compound & method & quadrupole splitting [mm/s] \\
\hline
Fe0.9Mn0.1PO4 (η (heterosite-like), paramagnetic doublet, for Fe, 295 K) & experiment & 1.5 \\
CoFeF5(H2O)2 (Fe3+ site, for Fe, 300 K) & experiment & 0.63 \\
NpB2C (R-3m, polycrystal, ThB2C type, 6c site, average of three fitted components, for Np, 120 K) & experiment & 16 \\
CaLaBaCu2.85Fe0.15O7 (P4/mmm, doublet F/C, Fe at Cu(2) site, for Fe, 298 K) & experiment & 0.45 \\
Ca0.5La0.5FeO2.618 (powder, perovskite, Fe2+, S=1, tetrahedral or pyramidal, magnetically split, negative sign, for Fe) & experiment & 1.5 \\
Fe0.28TaS2 (ferromagnetic state, distribution of hyperfine fields, for Fe, 4.2 K) & experiment & 0.85 \\
RbFeBr3 (P63cm, for Fe, 1.54 K) & experiment & 1.7 \\
Na3Fe(CN)6 (for Fe, 298 K) & experiment & 0.6 \\
Mg0.8Zn0.2Fe2O4 (Fd-3m, spinel, tetrahedral A site, magnetic sextet, for Fe, 78 K) & experiment & 0.05 \\
FeGe (P6/mmm, hexagonal B35 (CoSn type), e2qQ/2, for Fe, 298 K) & experiment & 0.35 \\
ZnFe2O4 (Fd-3m, ceramic, franklinite (spinel), precipitates in sintered ZnO, 7% Fe, for Fe, 298 K) & experiment & 0.5 \\
Fe3B7O13Br (powder, boracite, site B, for Fe, 13.2 K) & experiment & 3.1 \\